Measured properties

When Si (donor level, for phosphorus-vacancy pair (E-center)) is measured, the defect level above the valence band is 0.27 eV.

Researchers measured Ge (acceptor, second Au level, for Au) and found that its defect level above the valence band is 0.15 eV.

When Ge (approximate value, for Zn) is measured, the defect level above the valence band is 0.1 eV.

When SiC (P63mc, 4H, acceptor, B on Si site, for B) is measured, the defect level above the valence band is 0.35 eV.

Researchers measured Cd0.9Mn0.1Te (acceptor, ionization energy, for P) and found that its defect level above the valence band is 0.12 eV.

Researchers measured GaAs0.995N0.005 (film, electron trap, approximate, strained layer on GaAs, for N dimer on As site) and found that its defect level above the valence band is 0.8 eV.

When Si (donor (0/+), for Cr-B pair) is measured, the defect level above the valence band is 0.28 eV.

Researchers measured Si (donor, (+/0), for interstitial carbon-interstitial oxygen pair) and found that its defect level above the valence band is 0.35 eV.